Measured properties

Task: give the experimental result for LiAl0.5Co0.5O2 (R-3m, powder, layered α-NaFeO2 type, annealed at 800 °C).
Answer: unit cell c = 14.16 Å

Q: What unit cell has been measured for SiS2?
A: c = 5.53 Å.

Task: give the experimental result for Br2 (solid, footnoted temperature not shown).
Answer: unit cell a = 4.49 Å, b = 6.68 Å, c = 8.74 Å

Q: What unit cell has been measured for La (α, hexagonal, 293 K)?
A: a = 3.76 Å.